Values from experiment

## C (Pm-3m, cubic, new polymorph from Popigai crater)
Lab-measured results
unit cell: a = 14.697 Å

## Mo2N (Pm-3m, Fe4N type)
Lab-measured results
unit cell: a = 4.16 Å

## C60 (cubic, approximate value)
Lab-measured results
unit cell: a = 14 Å

## SmAuSn (P63/mmc, powder, CaIn2 type)
Lab-measured results
unit cell: a = 4.67 Å, c = 7.48 Å

## LuGaMgO4 (R-3m, (1,1)-type)
Lab-measured results
unit cell: a = 3.386 Å

## Ba(Ba0.5Ta0.5)O2.75 (Fm-3m, (NH4)3FeF6 structure (ordered perovskite))
Lab-measured results
unit cell: a = 8.69 Å

## YbCl2 (SrI2 type)
Lab-measured results
unit cell: c = 6.698 Å

## Cr (bcc)
Lab-measured results
unit cell: a = 2.884 Å

## V55Fe6.4Ti20.5Cr18.1 (Im-3m, bcc)
Lab-measured results
unit cell: a = 3.034 Å

## Nb3Br8 (R-3m, β)
Lab-measured results
unit cell: a = 7.08 Å, c = 38.975 Å

## PrRh1.2Sn4.2 (phase I, primitive cubic)
Lab-measured results
unit cell: a = 9.693 Å

## GdInO3 (orthorhombic)
Lab-measured results
unit cell: a = 5.548 Å, b = 5.842 Å, c = 8.071 Å

## BaLi0.5Re0.5O3 (perovskite, doubled cubic or pseudocubic cell, 8 ABX3 formulas)
Lab-measured results
unit cell: a = 8.118 Å

## Ca6(Si2O7)(SiO4)(OH)2 (cement phase Y, triclinic)
Lab-measured results
unit cell: a = 6.85 Å, b = 6.95 Å, c = 12.9 Å

## KAlSi3O8 (microcline)
Lab-measured results
unit cell: a = 8.56 Å, b = 12.964 Å, c = 7.215 Å

## Ca4Al2(OH)12(CO3)(H2O)5 (monocarbonate, disordered, triclinic cell)
Lab-measured results
unit cell: a = 5.742 Å, b = 5.744 Å, c = 15.091 Å